According to lab measurements, S4N4Cl2 has a unit cell of a = 9.077 Å, b = 6.58 Å, c = 13.311 Å.

In the laboratory, V2N (β, hexagonal ε-Fe2N type, at nitrogen-rich phase boundary) shows a unit cell of a = 4.91 Å, c = 4.541 Å.

In the laboratory, NaVO2 (R-3m, α-NaFeO2 type, approximate, recalculated lattice parameters) shows a unit cell of a = 3.01 Å, c = 16.07 Å.

In the laboratory, FeS (P-62c, troilite) shows a unit cell of a = 5.962 Å, c = 11.75 Å.

In the laboratory, Ba0.6K0.4BiO3 (polycrystal, cubic perovskite) shows a unit cell of a = 4.285 Å.

According to lab measurements, Rb0.62Cs0.38MnF3 (cubic, solid solution limit, quenched from 700 C) has a unit cell of a = 4.3 Å.

In the laboratory, BiOCl (tetragonal) shows a unit cell of a = 3.898 Å, c = 7.395 Å.

In the laboratory, PtGeSe (orthorhombic) shows a unit cell of a = 6.015 Å, b = 6.072 Å, c = 5.992 Å.

In the laboratory, Ba3Zn0.9Co0.1NbTaO9 (ceramic, perovskite) shows a unit cell of a = 5.784 Å, c = 7.087 Å.

According to lab measurements, Mo5Si3 (tetragonal T1) has a unit cell of a = 9.642 Å, c = 4.905 Å.

According to lab measurements, YFe2 (Fd-3m, MgCu2 type) has a unit cell of a = 7.356 Å.

In the laboratory, CrSi2 (P6222, hexagonal C40) shows a unit cell of a = 4.428 Å, c = 6.369 Å.